By experiment, one obtains for MnSb2Te4 (trigonal) a unit cell of a = 4.245 Å, c = 40.872 Å. By experiment, one obtains for CdIn2Se4 (tetragonal chalcopyrite type, first modification, c = 2323.3 pm) a unit cell of a = 5.817 Å.